Values from experiment

Cu3AsS4 (enargite, orthorhombic) | experimental | melting point 655 °C